## Ni0.94Al0.06 (disordered Ni-rich solid solution, interdiffusion, Boltzmann-Matano, for Al)
Experimental results
activation energy of diffusion: 248 kJ/mol